Values from experiment

Researchers measured C28Ba(NH3)4 (graphite intercalation compound, stacking repeat distance) and found that its unit cell is c = 9.79 Å.

When Pu (Im-3m, ε, bcc, 763 K) is measured, the unit cell is a = 3.631 Å.

Researchers measured YClH0.91 (R-3m, ZrCl type) and found that its unit cell is a = 3.753 Å, c = 27.375 Å.

Researchers measured PbGaF5 (P4, BaFeF5 type) and found that its unit cell is a = 14.489 Å, c = 14.65 Å.

When Zn2SnO4 (Fd-3m, spinel, inverse spinel) is measured, the unit cell is a = 8.7 Å.

Researchers measured Ni49Mn27Al24 (film, sputtered, annealed 4 h at 500 C, A2-disordered, Heusler (L21-type) cell) and found that its unit cell is a = 5.75 Å.

Researchers measured KSr4(BO3)3 (orthorhombic) and found that its unit cell is a = 11.038 Å, b = 11.99 Å, c = 6.884 Å.

When MnO (Fm-3m, NaCl type, 298 K) is measured, the unit cell is a = 4.44 Å.

Researchers measured BiSeCl (orthorhombic) and found that its unit cell is a = 8.079 Å, b = 9.305 Å, c = 4.218 Å.

When MnCl2(H2O)2 (monoclinic, CoCl2·2H2O type, 298 K) is measured, the unit cell is b = 8.803 Å.

When CsAgF3 (I4/mcm, tetragonal distorted perovskite) is measured, the unit cell is a = 6.489 Å, c = 8.52 Å.

Researchers measured BaCe0.5Nb0.5O3 (perovskite, cubic or pseudocubic cell) and found that its unit cell is a = 4.293 Å.

Researchers measured CaNd2(UO2)(CO3)4(OH)2(H2O)6 (shabaite-(Nd)) and found that its unit cell is a = 9.208 Å, b = 32.09 Å, c = 8.335 Å.

When PuO2 (Fm-3m, fluorite type) is measured, the unit cell is a = 5.396 Å.

When Ba2Sr2Cu4O8 (film, epitaxial on SrTiO3, unspecified excess oxygen) is measured, the unit cell is c = 23.75 Å.

When Mg0.8Mn0.2Fe2O4 is measured, the unit cell is a = 8.38 Å.